{"formula": "W (physisorption, approximate value, for Ar)", "source": "measured", "heat of adsorption [kcal/mol]": 1.9}